Values from experiment

As measured, Ag (573 K) is found to have a Seebeck coefficient of 3 μV/K.
Mo (473 K) was studied experimentally, and its Seebeck coefficient equals 11.2 μV/K.
Cr5Si3 was studied experimentally, and its Seebeck coefficient equals 0.6 μV/K.
As measured, Co (300 K) is found to have a Seebeck coefficient of -30.8 μV/K.
As measured, Cs (300 K) is found to have a Seebeck coefficient of -0.9 μV/K.
Na0.02Sn0.98Se (polycrystal, 3.1e+19 carriers per cm³, p-type, perpendicular to pressing direction, sample density 5.62 g/cm3, 798 K) was studied experimentally, and its Seebeck coefficient equals 288.8 μV/K.
NbC (298 K) was studied experimentally, and its Seebeck coefficient equals -4 μV/K.
Pu (δ, approximate) was studied experimentally, and its Seebeck coefficient equals 2 μV/K.
As measured, Ce0.1Co4Sb12 (1.9e+20 carriers per cm³, skutterudite, nominal composition, measured void occupancy 4.7%) is found to have a Seebeck coefficient of -168 μV/K.
Y2C3 was studied experimentally, and its Seebeck coefficient equals -6.4 μV/K.
As measured, Be (223 K) is found to have a Seebeck coefficient of -3.1 μV/K.
Ir (1000 K) was studied experimentally, and its Seebeck coefficient equals -2.7 μV/K.
As measured, Y (along c, 273 K) is found to have a Seebeck coefficient of -0.5 μV/K.
As measured, K (273 K) is found to have a Seebeck coefficient of -11.3 μV/K.
Ti (99.93% pure, 473 K) was studied experimentally, and its Seebeck coefficient equals 7.4 μV/K.
As measured, U is found to have a Seebeck coefficient of 5 μV/K.
As measured, VN0.96 is found to have a Seebeck coefficient of -5 μV/K.
As measured, Si (film, 2e+19 carriers per cm³, n-type polysilicon, P-doped, density is donor concentration) is found to have a Seebeck coefficient of -425 μV/K.
As measured, Fe0.99Pt0.01Si2 (4.8e+20 carriers per cm³, β, n-type, carrier density measured at 300 K, 754 K) is found to have a Seebeck coefficient of -369 μV/K.
Pd (1800 K) was studied experimentally, and its Seebeck coefficient equals -55.42 μV/K.
As measured, Nb (older Pb reference scale, 200 K) is found to have a Seebeck coefficient of 0.65 μV/K.
Pb0.999In0.001Te (polycrystal, 5.1e+18 carriers per cm³, n-type, spark plasma sintered, 300 K) was studied experimentally, and its Seebeck coefficient equals -191 μV/K.
Al65Cu20Ru15 (amorphous, film, sputtered film, approximate value, 300 K) was studied experimentally, and its Seebeck coefficient equals 3.1 μV/K.
As measured, Mg (100 K) is found to have a Seebeck coefficient of -2.1 μV/K.